InSb | measured | pressure slope of the gap 155 meV/GPa
SiC (F-43m, 3C, indirect gap, linear coefficient, optical absorption) | measured | pressure slope of the gap -3.4 meV/GPa
TiO2 (P42/mnm, rutile, indirect edge, wavelength-modulated absorption, 298 K) | measured | pressure slope of the gap 11.9 meV/GPa
TlInSe1.7S0.3 (TlSe type, indirect gap, optical absorption) | measured | pressure slope of the gap -137 meV/GPa